Reported measurements

composition	density (experimental) [g/cm³]
Pu2C3 (cubic, theoretical)	12.7
Cr(NO3)3(H2O)9 (specific gravity)	1.8
Cu0.706Zn0.294 (specific gravity, 70 Cu 30 Zn brass, taken as weight percent, 298 K)	8.53
Mg2SiO4 (Pnma, polycrystal, α (olivine), hot-pressed specimen, 298 K)	3.203
Ni (given as specific gravity)	8.8
Ca2Fe3(AsO4)3O2(H2O)3 (C2/c, arseniosiderite, measured specific gravity)	3.6
Mg(ClO4)2 (anhydrous)	2.6
Cr2GeC (P63/mmc, theoretical density from lattice parameters)	6.88
(Sb7Se8)(GaCl4)2(Ga2Cl7)3 (triclinic, calculated from X-ray cell, 100 K)	3.45
NaSbF3NO3(H2O) (Pbca, orthorhombic)	3.12
Ho1.32Pb1.68Ge1.67Se7 (hexagonal, calculated from X-ray cell)	6.64
UGeSe (tetragonal, calculated from lattice parameters)	9.86